Experimental results

When ZnFe2O4 (Fd-3m, film, cubic spinel, as-sputtered in 27 mTorr O2, nanocrystalline) is measured, the unit cell is a = 8.46 Å. Researchers measured Ag42In45Ca13 (Pa-3, 2/1 approximant, Tsai-type) and found that its unit cell is a = 24.96 Å. Researchers measured CoAl2O4 (Fd-3m, spinel) and found that its unit cell is a = 8.107 Å. When Tb (α′, below -53 C) is measured, the unit cell is a = 3.605 Å, b = 6.244 Å, c = 5.706 Å. When Li0.666Fe2V0.334O4 (Fd-3m, spinel) is measured, the unit cell is a = 8.33 Å. When NaPuF4 (P-6, hexagonal, low-temperature) is measured, the unit cell is a = 6.119 Å, c = 3.752 Å. Researchers measured Zn2GeO4 (R-3, H1_3 type) and found that its unit cell is a = 14.22 Å, c = 9.48 Å. When BaSO4 (orthorhombic, Pnma setting) is measured, the unit cell is a = 8.884 Å, b = 5.458 Å, c = 7.153 Å. When K2Pt(OH)6 (J1_2 type) is measured, the unit cell is a = 6.41 Å, c = 12.85 Å. Researchers measured Cr3S4 (Fe3Se4 type, monoclinic) and found that its unit cell is a = 5.96 Å, b = 3.427 Å, c = 11.253 Å. When CoSb (powder, hexagonal) is measured, the unit cell is a = 3.893 Å, c = 5.189 Å. When K2PdBr6 (Fm-3m, K2PtCl6 type, cubic) is measured, the unit cell is a = 10.27 Å. Researchers measured PbGa2S4 (orthorhombic) and found that its unit cell is b = 20.431 Å. Researchers measured Ag0.33V2O5 (β) and found that its unit cell is a = 15.39 Å, b = 3.61 Å, c = 10.07 Å. Researchers measured Pb4SeBr6 (orthorhombic) and found that its unit cell is a = 4.36 Å, b = 9.72 Å, c = 15.78 Å. When CaMg2Al(SiAl3O10)(OH)2 (clintonite) is measured, the unit cell is a = 5.204 Å, b = 9.026 Å, c = 9.812 Å. When Ca14GaAs11 (tetragonal, 298 K) is measured, the unit cell is a = 15.642 Å, c = 21.175 Å. Researchers measured Mg2SiO4 (olivine, 300 K) and found that its unit cell is a = 4.762 Å, b = 10.225 Å, c = 5.994 Å. Researchers measured Li0.12Na0.88Ta0.4Nb0.6O3 (R3c, ceramic, rhombohedral R3c, initial ceramic, minor phase beside P21ma) and found that its unit cell is a = 5.492 Å, c = 13.688 Å. When RbO2 is measured, the unit cell is a = 4.25 Å, c = 7.04 Å. When BN (h-BN) is measured, the unit cell is a = 2.504 Å, c = 6.661 Å. When Cs2NaBi(NO2)6 (J2_1 or related) is measured, the unit cell is a = 11.17 Å. Researchers measured Ba0.99Mg0.01Ti2O5 (polycrystal) and found that its unit cell is a = 16.912 Å, b = 3.935 Å, c = 9.414 Å. When Ba4Mn3N6 (powder, 298 K) is measured, the unit cell is a = 9.993 Å, b = 6.171 Å, c = 14.469 Å.